Gap
- Fe₂GeS₄: 1.36 eV
- Ag₂BaGeSe₄: 1.57 eV